Experimental results

- LaF3 (tysonite): unit cell (experimental) a = 7.19 Å, c = 7.367 Å